Measured properties

- Cu (at 589 nm, polished, 293 K): reflectance (measured) 70.5 %
- Si (amorphous, at 1060 nm, typical value, varies with preparation, 298 K): reflectance (measured) 35 %
- PbMoO4 (at 600 nm, wulfenite, in the basal plane): reflectance (measured) 17.25 %
- Te (P3121, at 700 nm, trigonal, along c): reflectance (measured) 63.7 %